Measurements on AlCMn3 (cubic perovskite) yield a saturation moment per atom of 0.75 μB.
By experiment, one obtains for YCo5 (amorphous, per Co atom, extrapolated to 0 K, 0 K) a saturation moment per atom of 1.2 μB.
By experiment, one obtains for FeCr2S4 a saturation moment per atom of 0.21 μB.
Measurements on Fe (α, bcc) yield a saturation moment per atom of 2.2 μB.
By experiment, one obtains for Ni0.9735Sn0.0265 (quenched alloy, extrapolated to 0 K, 0 K) a saturation moment per atom of 0.49 μB.
Measurements on MgFe2O4 (spinel, depends on heat treatment) yield a saturation moment per atom of 0.26 μB.
By experiment, one obtains for La0.5Sr1.5CoO4 (K2NiF4 type, extrapolated to 0 K) a saturation moment per atom of 0.071 μB.
By experiment, one obtains for Fe (0 K) a saturation moment per atom of 2.2 μB.
By experiment, one obtains for UGe2 a saturation moment per atom of 0.5 μB.
Measurements on Mg1.1Fe1.8V0.1O4 (Fd-3m, spinel, slowly cooled) yield a saturation moment per atom of 0.18 μB.
By experiment, one obtains for Ba3Mg2Fe24O41 (Z-type hexaferrite, 0 K) a saturation moment per atom of 0.34 μB.
Measurements on MnCo2O4 (spinel) yield a saturation moment per atom of 0.0057 μB.
By experiment, one obtains for Tm (near 0 K) a saturation moment per atom of 7.1 μB.
Measurements on EuSe (Fm-3m, NaCl-type, 0 K) yield a saturation moment per atom of 3.4 μB.
By experiment, one obtains for Mn2TiO4 (Fd-3m, spinel, saturation, 4.2 K) a saturation moment per atom of 0.071 μB.
By experiment, one obtains for Sr2FeReO6 (I4/m, double perovskite, at 5 T, 4.2 K) a saturation moment per atom of 0.26 μB.